formula	density (experimental) [g/cm³]
Rh (initial density of shock-test samples)	12
CaSO4 (anhydrite, given as specific gravity)	3
Bi2Se3 (298 K)	7.5
Zn3BPO7 (β, hexagonal, calculated from X-ray cell)	4.3
SiC (298 K)	3.2
Cu2(PO4)(OH) (libethenite, natural)	3.9
I	5
Cr7Se8 (C2/m, monoclinic, X-ray density)	5.9